Laboratory data

composition & method & band gap [eV] \\
\hline
Lu2O3 (film, thick reference film, EELS) & experiment & 5.4 \\
FeSi2 (β, 300 K) & experiment & 0.8 \\
Pb0.8Sn0.2Te (p-type, electrolyte contact, near-surface region, capacitance-voltage extrapolation, 300 K) & experiment & 0.2 \\
AlAs (indirect, 4.2 K) & experiment & 2.2 \\
ZnSe (F-43m, zincblende, direct) & experiment & 2.8 \\
Al0.53In0.47P (film, indirect, X-Γ PL peak energy, disordered alloy, on GaAs, photoluminescence, 12 K) & experiment & 2.3 \\
SiO2 (approximate value) & experiment & 8.8 \\
Zn0.62Ni0.38O (film, atomic layer deposited, approximate composition) & experiment & 3.1 \\
Al0.3Ga0.7As (298 K) & experiment & 1.9 \\
Si (indirect, high purity, 298 K) & experiment & 1.1 \\
Ru2Si3 (polycrystal, room-temperature modification, thermal gap, from intrinsic resistivity, resistivity vs temperature, 1050 to 1300 K) & experiment & 0.7 \\
V2O3 (approximate, insulating phase below about 150 K) & experiment & 0.6 \\
Eu3InP3 (approximate, from Eg/2kT fit over 130-300 K, resistivity vs temperature) & experiment & 0.5 \\
BaS (Fm-3m, rock salt, indirect) & experiment & 3.8 \\
TiO2 (film, rutile) & experiment & 3.0 \\
Bi2Te3 (298 K) & experiment & 0.1 \\